| compound | melting point [K], measured |
|---|---|
| Cr | 2160 |
| P4 (molecular P4) | 317 |
| CsI (undoped) | 894 |
| LaCl3 (hexagonal) | 1130 |
| Al2O3 (corundum) | 2300 |
| CoO | 2080 |
| CuSe (powder, approximate value) | 660 |
| Pb (fcc) | 600 |
| TiC | 3390 |
| Ag2S (cubic) | 1120 |
| SmB66 (uncertainty 100 K) | 2420 |
| Sb | 904 |
| VB | 2820 |
| Ba8Ga16Sn30 (I-43m, type-VIII clathrate) | 723 |
| NaNO3 | 580 |
| Na2TeO3 | 983 |
| AgBr (approximate value) | 700 |
| AlSb (F-43m, zincblende) | 1340 |
| AgF2 | 963 |
| NaMgF3 (Pm-3m, cubic perovskite) | 1300 |
| Fe2O3 | 1860 |
| BeBr2 (hexagonal) | 761 |
| Cs | 303 |
| BaBr2 | 1130 |